Experimental results

Q: What static permittivity has been measured for LiNbO3 (clamped, along plate thickness)?
A: 39.

Q: What static permittivity has been measured for K2SO4 (powder, at 63 MHz, powder value converted to compact solid, 291 K)?
A: 5.87.